Laboratory data

composition & method & band gap [eV] \\
\hline
PbSe (Fm-3m, rock salt, direct, at L point, bulk) & experiment & 0.28 \\
NaI (Fm-3m) & experiment & 5.9 \\
MoSe2 (indirect, bulk or multilayer) & experiment & 1.1 \\
ZnTe (F-43m, sphalerite, direct, 298 K) & experiment & 2.26 \\
Sn24P19.3I8 (clathrate-I, thermal gap from intrinsic conductivity, temperature-dependent conductivity) & experiment & 0.03 \\
InN (P63mc, wurtzite, approximate, 298 K) & experiment & 0.7 \\
CsCl (Pm-3m, CsCl structure) & experiment & 8.3 \\
CuGaS2 (approximate) & experiment & 2.5 \\
GaAs (zinc blende, direct) & experiment & 1.52 \\
GaAs (0 K value in Varshni temperature formula, 0 K) & experiment & 1.52 \\
MoO3 (Pnma, orthorhombic layer structure, Pbnm, 298 K) & experiment & 3.05 \\
ZnTe & experiment & 2.39 \\
HgS (α (cinnabar, hexagonal)) & experiment & 2.0 \\
ZnO (bulk) & experiment & 3.33 \\
ZnS (bulk crystal) & experiment & 3.7 \\
AlN (P63mc, wurtzite, direct) & experiment & 6.19 \\
PdSe2 (monolayer, indirect) & experiment & 1.37 \\
LiNbO3 (indirect, 298 K) & experiment & 3.3 \\
Na2Ga2SnS6 (β, monoclinic) & experiment & 2.2 \\
ZnO (from exciton A series limit, exciton reflection spectra, 1.2 K) & experiment & 3.44 \\
AgSbSe2 (298 K) & experiment & 0.58 \\
SiC (3C, 300 K) & experiment & 2.23 \\
Bi2Te3 (bulk) & experiment & 0.19 \\
ZnS (cubic, direct, near 0 K, 0 K) & experiment & 3.78 \\
Ga0.5In0.5P & experiment & 1.98 \\
InP (semi-insulating) & experiment & 1.34 \\
Cu3.75Ba4Si2Te9 (orthorhombic) & experiment & 0.89 \\
Na0.5Bi0.5MoO4 (scheelite) & experiment & 3.1 \\
SmS & experiment & 0.2 \\
CaF2 (Fm-3m, fluorite, 298 K) & experiment & 12.11 \\
ZrSe3 (monoclinic, indirect) & experiment & 1.1 \\
GaAs (direct, deduced from absorption curve shape, optical absorption, 21 K) & experiment & 1.52 \\